Measured properties

## Ni2P2O7 (C2/m, β, X-ray density, 853 K)
Measured results
density: 4.1698 g/cm³

## ZrO2 (ceramic, hot isostatically pressed)
Measured results
density: 6.1 g/cm³

## Ca2Al2.16Fe0.84Si3O12(OH) (P21/m, epidote)
Measured results
density: 3.465 g/cm³

## SiC (α hexagonal, theoretical density)
Measured results
density: 3.21 g/cm³